Measured properties

[lab-measured] Ca1.07Zn0.70Mg0.13Fe0.07Mn0.01(CO3)2 (at 589 nm, minrecordite, in the basal plane): refractive index = 1.734
[lab-measured] Mg3Si2O5(OH)4 (C2/m, at 589 nm, clino-chrysotile, least principal value): refractive index = 1.569